Experiments find that Al2O3 (R-3c, sapphire (α), along 60 deg from c) has a microindentation hardness of 23.15 GPa.

Experiments find that ZrSi2 has a microindentation hardness of 10.6 GPa.

Experiment gives SiC (hexagonal) a microindentation hardness of 33.4 GPa.

Experiment gives ZnSnSb2 (F-43m, sphalerite) a microindentation hardness of 2.5 GPa.

Experiment gives TiC (293 K) a microindentation hardness of 31 GPa.

Experiment gives Mo2C (hexagonal densely packed) a microindentation hardness of 15 GPa.

Experiment gives TaB2 a microindentation hardness of 25.3 GPa.

Experiment gives Si3N4 (P63/m, β) a microindentation hardness of 17 GPa.

Experiments find that Si ((100) face) has a microindentation hardness of 12.6 GPa.

Experiments find that Fe (polycrystal, hot isostatically pressed powder, grain size 55 um) has a microindentation hardness of 0.9 GPa.

Experiments find that Si (10 um below surface, 20 cN load, 10 s dwell, 300 K) has a microindentation hardness of 11.63 GPa.

Experiments find that B4C has a microindentation hardness of 27.46 GPa.

Experiments find that AlN (ceramic) has a microindentation hardness of 12.054 GPa.

Experiment gives ZnS a microindentation hardness of 3.5 GPa.

Experiment gives WC a microindentation hardness of 24 GPa.

Experiment gives CaF2 (ceramic, fluorite, natural ceramic) a microindentation hardness of 2.25 GPa.

Experiment gives AgInSe2 (I-42d, chalcopyrite) a microindentation hardness of 1.85 GPa.

Experiments find that Ta2N (hexagonal) has a microindentation hardness of 30 GPa.

Experiment gives Cu (Berkovich indenter, 2 N load) a microindentation hardness of 0.46 GPa.

Experiment gives La5Si3 (load 0.5-0.8 N, 293 K) a microindentation hardness of 5.95 GPa.

Experiments find that NbSi2 (hexagonal) has a microindentation hardness of 7 GPa.

Experiment gives ZnO a microindentation hardness of 3.9 GPa.

Experiment gives CrN a microindentation hardness of 19.78 GPa.

Experiment gives Cr4B (0.5 N load, 298 K) a microindentation hardness of 12.2 GPa.

Experiments find that WC has a microindentation hardness of 17.3 GPa.

Experiments find that OsB1.6 (298 K) has a microindentation hardness of 18.4 GPa.

Experiment gives (ZrO2)0.92(Y2O3)0.08 (ceramic, cubic, microwave sintered, heating rate 5 C/min) a microindentation hardness of 12.97 GPa.

Experiment gives V3Si (cubic) a microindentation hardness of 15 GPa.

Experiments find that CaB6 (load 1 N, 298 K) has a microindentation hardness of 26.9 GPa.

Experiments find that LaB6 (298 K) has a microindentation hardness of 19.7 GPa.

Experiments find that Zr0.2Ta0.2Ti0.2Nb0.2Hf0.2B2 (ceramic, load 1.96 N, 94% dense) has a microindentation hardness of 16.4 GPa.

Experiment gives Be17Nb2 (polycrystal, rhombohedral, 296 K) a microindentation hardness of 14.9 GPa.